MgMo₆S₈ has no band gap: it is a metal.

The accepted value for the band gap of Zn0.5Mg0.5Ga2O4 is 4.75 eV.